Tb0.7Y0.3 was studied experimentally, and its Néel temperature equals 183 K.
As measured, SmFeAsO (Fe sublattice ordering, undoped parent) is found to have a Néel temperature of 135 K.
FeTiO3 (ilmenite) was studied experimentally, and its Néel temperature equals 50 K.
CoS0.8Se1.2 was studied experimentally, and its Néel temperature equals 90 K.
As measured, CoO is found to have a Néel temperature of 290 K.
CaFe3Si2O8(OH) (ilvaite, approximate) was studied experimentally, and its Néel temperature equals 120 K.
Ce0.5Cu3Ti4O12 (G-type) was studied experimentally, and its Néel temperature equals 24 K.
FeCl3 (BiI3 type) was studied experimentally, and its Néel temperature equals 7.98 K.